Reported measurements

Experiments find that K2.0Ca1.7Na0.4Al5.3Si10.6O32(H2O)13.5 (phillipsite, 298 K) has a monoclinic angle β of 124.8 °.
Experiments find that Pu (α, 294 K) has a monoclinic angle β of 101.79 °.
Experiment gives Pr2SiO5 (RE2[SiO4]O structure type A) a monoclinic angle β of 108.15 °.
Experiment gives Ca10Si6O21Cl2 a monoclinic angle β of 111.65 °.
Experiment gives WO2 (powder, after spark plasma sintering) a monoclinic angle β of 120.7 °.
Experiments find that Na0.88Mo6O17 (powder) has a monoclinic angle β of 90.09 °.
Experiments find that Zr(PO3)4 (monoclinic Cc) has a monoclinic angle β of 90.04 °.
Experiment gives ErK(PO3)4 (type III) a monoclinic angle β of 91.96 °.
Experiments find that NaFeSO4F (monoclinic) has a monoclinic angle β of 113.52 °.
Experiments find that EuKP4O12 (monoclinic, PrNH4P4O12 type) has a monoclinic angle β of 112.5 °.
Experiment gives NbS2Cl2 (NbS2Cl2 type, monoclinic, F2/m setting, Z = 8) a monoclinic angle β of 96.9 °.
Experiments find that PbZr0.52Ti0.48O3 (powder, monoclinic, 10 K) has a monoclinic angle β of 90.493 °.